Reported measurements

formula & method & monoclinic angle β [°] \\
\hline
CaMnSi2O6 (johannsenite, 298 K) & experiment & 105.5 \\
InPb(PO4)(PO3(OH)) (monoclinic) & experiment & 109.5 \\
ThSiO4 (huttonite (monazite type), P21/n setting, flux-grown) & experiment & 104.9 \\
S (monoclinic, S8 rings) & experiment & 96.73 \\
As2Te3 (monoclinic) & experiment & 95.107 \\
Zn(NH3)2F2 & experiment & 108.26 \\
SrRb2P2O7 & experiment & 116.48 \\
Ga8Sb7Te8Cl29 (monoclinic, 123 K) & experiment & 115.41 \\